Laboratory data

formula & method & heat capacity [J/(mol K)] \\
\hline
Cr3C2 (298 K) & experiment & 94 \\
As (α, grey, 298 K) & experiment & 25 \\
S (rhombic, mean over 0 to 100 C, 273 to 373 K) & experiment & 23 \\
NH4HSO4 (298.15 K) & experiment & 143 \\
Fe3O4 (magnetite, 273 K) & experiment & 140 \\
Cu (standard conditions) & experiment & 25 \\
Gd (column labelled Cv in source, 298 K) & experiment & 37 \\
Mn (I-43m, α) & experiment & 26 \\
SiO2 (amorphous, at 273 or 293 K) & experiment & 46 \\
ThOS (P4/nmm, PbFCl type, 298.15 K) & experiment & 67 \\
Mg(OH)2 (P-3m1, brucite, 298 K) & experiment & 77 \\
KAlSiO4 (kaliophilite, 298 K) & experiment & 120 \\
Cu (electrotechnical grade, 293 K) & experiment & 24 \\
Cu (electrolytic tough pitch copper, 298 K) & experiment & 24 \\
Pd (mean over 0-100 °C, 273 to 373 K) & experiment & 26 \\
AlI3 (298 K) & experiment & 99 \\